Reported measurements

compound	density (measured) [g/cm³]
Sm2S3 (α)	5.8
Pt2Si (P-62m, β, Fe2P type)	16.271
NH4Cl (solid, sample ii, 290 K)	1.5216
CaBe2(PO4)2 (hurlbutite)	2.9
BaSO4 (filler, printed as specific gravity)	4.5
Ni0.95Co0.05	8.8
FeSiO3 (orthoferrosilite)	3.998
Os	22.52
FeS2 (α)	4.9
Cu2S (P21/c, chalcocite, monoclinic)	5.6
GaSb2S3Se (monoclinic)	5.2
Na2CO3 (specific gravity relative to water)	2.509
Hg(CN)2 (printed as specific gravity, 295 K)	4.003
CsAlSi2O6 (pollucite, natural mineral, specific gravity)	2.9
MoS2	4.96
BaTiSi3O9 (benitoite, specific gravity of natural mineral)	3.7